[experimental] NaFePO4 (maricite, Fe2+ at Fe site, for Fe): quadrupole splitting = 2.2 mm/s
[experimental] FeS2 (marcasite, octahedral Fe2+, for Fe, 298 K): quadrupole splitting = 0.51 mm/s
[experimental] SnO2 (amorphous, for Sn, 300 K): quadrupole splitting = 0.7 mm/s
[experimental] Fe2TiO5 (powder, pseudobrookite, orthorhombic, 4c site, prepared at 900 °C for 4 h, for Fe, 298 K): quadrupole splitting = 0.53 mm/s
[experimental] FeSi (doublet component in multiphase sample, for Fe): quadrupole splitting = 0.48 mm/s
[experimental] BaFe10Mn2O19 (hexaferrite, 4f2 site, for Fe, 80 K): quadrupole splitting = 0.2 mm/s
[experimental] Fe4N3F3 (for Fe, 293 K): quadrupole splitting = 0.74 mm/s
[experimental] Fe(OH)3 (site 2 (437 kOe site), magnetically ordered, for Fe, 4.2 K): quadrupole splitting = 0.95 mm/s
[experimental] Sr(SnF3)2 (for Sn, 80 K): quadrupole splitting = 1.8 mm/s
[experimental] SrFe6Cr6O19 (4f1 site, paramagnetic, for Fe, 870 K): quadrupole splitting = 0.32 mm/s
[experimental] FeCl2(H2O)4 (at low temperature, for Fe): quadrupole splitting = 3.1 mm/s
[experimental] K2FeF5(H2O) (for Fe, 298 K): quadrupole splitting = 0.4 mm/s